composition & method & refractive index \\
\hline
Na3MgCl(CO3)2 (northupite, Li line) & experiment & 1.5 \\
LiAl(SiO3)2 (at 589 nm, spodumene, anisotropic crystal) & experiment & 1.7 \\
Pb5(VO4)3Cl (at 589 nm, vanadinite, in the basal plane) & experiment & 2.4 \\
Sc2O3 (at 550 nm) & experiment & 1.9 \\
Ca(OH)2 (at 589 nm, hexagonal, in the basal plane, 298 K) & experiment & 1.6 \\
K1.6Li0.3Al10.7O17 (R-3m, film, β''-Al2O3 type, single-crystal film, in the basal plane) & experiment & 1.7 \\
Ag (at 700 nm, bulk metal) & experiment & 0.075 \\
Gd2O3 (at 589 nm, cubic, 298 K) & experiment & 2 \\
Zn4Si2O7(OH)2(H2O) (at 589 nm, hemimorphite, greatest principal value) & experiment & 1.6 \\
MgF2 (at 546 nm, along c, 293 K) & experiment & 1.4 \\
SrSO4 (at 431 nm, celestine, greatest principal value, 291 K) & experiment & 1.6 \\
SiO2 (at 589 nm, low cristobalite, mean index) & experiment & 1.5 \\
Al2O3 (R-3c, sapphire, typical value, in the basal plane) & experiment & 1.8 \\
SrCO3 (at 589 nm, strontianite, natural, 0.3 wt% BaO, 0.15 wt% CaO, greatest principal value) & experiment & 1.7 \\
Be2BO3(OH) (at 589 nm, hambergite, least principal value) & experiment & 1.6 \\
Si (film, approximate, at midpoint of transparency range) & experiment & 3.5 \\
Cs2CoCl4 (greatest principal value) & experiment & 1.6 \\
Tl2Mn(SO4)2(H2O)6 (at 670.8 nm, middle principal value) & experiment & 1.6 \\
InP (at 1060 nm, cubic, -43m) & experiment & 3.3 \\
SrAl12O19 (approximate, 1.5% Nd-doped laser crystal) & experiment & 1.7 \\
NaAlSi2O6 (C2/c, at 589 nm, jadeite, natural, Na 0.83 per formula, middle principal value) & experiment & 1.7 \\
NaAlSi3O8 (at 589 nm, high albite, heated natural albite, Ramona, greatest principal value) & experiment & 1.5 \\
CsI (at 589 nm) & experiment & 1.8 \\
ZnS (film, at 500 nm) & experiment & 2.3 \\